Measurements on PbS (long-wavelength limit, n infinity) yield a refractive index of 4.17.

By experiment, one obtains for Mg2Si3O8(H2O)2 (at 589 nm, sepiolite, greatest principal value) a refractive index of 1.526.